Reported measurements

Measurements on Ti (enthalpy of atomisation at 298 K, 298 K) yield a cohesive energy of 113 kcal/mol. Measurements on Sb (α (rhombohedral), enthalpy of atomization, 298 K) yield a cohesive energy of 63 kcal/mol.